When NH4HCO3 (decomposition listed from 36-40 C) is measured, the melting point is 107.5 °C.

Researchers measured Al(ClO4)3(H2O)6 (melts in its water of hydration) and found that its melting point is 120.8 °C.